{"formula": "LiNbO3 (R3c, r13, unclamped, congruent composition)", "source": "measured", "Pockels coefficient [pm/V]": 10}